Experimental results

Experiment gives Pu (γ, along b, 483 to 583 K) a linear thermal expansion coefficient of 40 10⁻⁶/K.
Experiments find that ZnS (β) has a linear thermal expansion coefficient of 6.8 10⁻⁶/K.
Experiments find that Y3Al5O12 (Ia-3d, along [111]) has a linear thermal expansion coefficient of 7.8 10⁻⁶/K.
Experiment gives Pt (373 to 673 K) a linear thermal expansion coefficient of 9.5 10⁻⁶/K.